Laboratory data

CaTiO3 (perovskite) was studied experimentally, and its density equals 4.1 g/cm³.
UCuAs2 (tetragonal) was studied experimentally, and its density equals 10 g/cm³.
TiOSO4(H2O) (orthorhombic, 298 K) was studied experimentally, and its density equals 2.7 g/cm³.
As measured, Al(OH)3 (gibbsite, average for mineral) is found to have a density of 2.4 g/cm³.
As measured, NH4I (Pm-3m, α, CsI type, 253 K) is found to have a density of 2.9 g/cm³.
As measured, Na2SO3(H2O)7 (monoclinic) is found to have a density of 1.5 g/cm³.
As measured, BaF2 (Fm-3m, fluorite, 293 K) is found to have a density of 4.9 g/cm³.
C (diamond, average of 35 gem-quality stones) was studied experimentally, and its density equals 3.5 g/cm³.
As measured, P2O5 (amorphous, glass, 298 K) is found to have a density of 2.4 g/cm³.
RbO2 was studied experimentally, and its density equals 3 g/cm³.
K3(H3O)3Th(NO3)10(H2O) was studied experimentally, and its density equals 2.3 g/cm³.
As measured, BeS (cubic, theoretical density) is found to have a density of 2.4 g/cm³.
As measured, Se (monoclinic) is found to have a density of 4.4 g/cm³.
Ti (initial density of shock-wave sample, 298 K) was studied experimentally, and its density equals 4.5 g/cm³.
Fe2O3 (given as specific gravity) was studied experimentally, and its density equals 5.2 g/cm³.
As measured, Pb(UO2)(TeO3)2 (P21/c, moctezumite) is found to have a density of 7.2 g/cm³.
As measured, TiO2 (P42/mnm, rutile, mineral specific gravity) is found to have a density of 4.2 g/cm³.
Er (hcp) was studied experimentally, and its density equals 9.1 g/cm³.
As measured, Cu2.93Ba6Sn4.4S16 (cubic, calculated from X-ray cell) is found to have a density of 4.4 g/cm³.
ZrBeSi (hexagonal) was studied experimentally, and its density equals 5 g/cm³.
Fe2O3 (R-3c, hematite, X-ray density from cell volume) was studied experimentally, and its density equals 5.3 g/cm³.
NiAl2O4 (spinel) was studied experimentally, and its density equals 4.5 g/cm³.
As measured, Al2O3 (R-3c, corundum, printed as specific gravity) is found to have a density of 4 g/cm³.
Pb2.70Sb1.29S4Te1.62 (triclinic, calculated from X-ray cell) was studied experimentally, and its density equals 6.7 g/cm³.
W (cubic, 773 K) was studied experimentally, and its density equals 19 g/cm³.
K2Cd(CN)4 (cubic) was studied experimentally, and its density equals 1.9 g/cm³.
As measured, BaCO3 (Pnma, witherite) is found to have a density of 4.3 g/cm³.
As measured, WB (ceramic, spark-plasma-sintered) is found to have a density of 16 g/cm³.
As measured, Al(OH)3 (gibbsite, printed as relative density) is found to have a density of 2.4 g/cm³.
As measured, Li4SiO4 (pseudohexagonal) is found to have a density of 2.3 g/cm³.
Pb3SeO5 (orthorhombic, calculated from X-ray cell) was studied experimentally, and its density equals 8 g/cm³.
As measured, ZrC (cubic, theoretical density) is found to have a density of 6.6 g/cm³.